Laboratory data

## Na3KMnCl6 (at 589 nm, middle principal value)
Experimental results
refractive index: 1.577

## Ca3Cr2(SiO4)3 (Ia-3d, at 589 nm, uvarovite garnet, natural mineral)
Experimental results
refractive index: 1.87

## Ca3SiO5 (R3m, at 589 nm, hatrurite, along c)
Experimental results
refractive index: 1.718

## SrF2(HF)2.5 (at 589 nm, greatest principal value)
Experimental results
refractive index: 1.4

## Al2SiO4F2 (at 589 nm, topaz, natural crystal, about 4% of F replaced by OH, least principal value, 298 K)
Experimental results
refractive index: 1.6143

## YAlO3 (Nd-doped, along a)
Experimental results
refractive index: 1.931

## Na0.75K0.25Cl (at 589 nm)
Experimental results
refractive index: 1.528

## BaCl2 (at 589 nm, monoclinic, greatest principal value, 298 K)
Experimental results
refractive index: 1.742